According to lab measurements, MnTiO3 (R-3, ilmenite) has a unit cell of c = 14.333 Å.

In the laboratory, Pb2SiS4 (monoclinic) shows a unit cell of c = 16.832 Å.

In the laboratory, DyGdLuTbTm (hcp) shows a unit cell of a = 3.59 Å, c = 5.65 Å.

According to lab measurements, PbTe (cubic, 298 K) has a unit cell of a = 6.452 Å.

According to lab measurements, Pb(UO2)2(VO4)2(H2O)5 (curienite) has a unit cell of a = 10.4 Å, b = 8.45 Å, c = 16.34 Å.

According to lab measurements, LiHg3 has a unit cell of a = 6.25 Å, c = 4.8 Å.

In the laboratory, BaTiO3 (tetragonal perovskite, undoped) shows a unit cell of a = 4 Å, c = 4.043 Å.

In the laboratory, VAl11 (face-centred cubic) shows a unit cell of a = 14.586 Å.

According to lab measurements, FePO4 (C8 (quartz type)) has a unit cell of a = 5.04 Å.

According to lab measurements, La(Ni0.82Ge0.18)13 (Fm-3c, NaZn13 type) has a unit cell of a = 11.371 Å.

In the laboratory, Ge30P16Te8 (Pm-3n, type I clathrate) shows a unit cell of a = 10.338 Å.

In the laboratory, CuInS0.5Se1.5 (F-43m, film, sphalerite, cubic sphalerite subcell, spray pyrolysis) shows a unit cell of a = 5.7 Å.

According to lab measurements, Al2O3 (η) has a unit cell of a = 7.94 Å.

According to lab measurements, Y (hexagonal) has a unit cell of a = 3.67 Å.

According to lab measurements, Ag19Pb10Sb51S96 (roshchinite, orthorhombic) has a unit cell of a = 12.9 Å, b = 19.04 Å, c = 4.233 Å.

According to lab measurements, ZnIn2Te4 (chalcopyrite type) has a unit cell of a = 6.11 Å, c = 12.22 Å.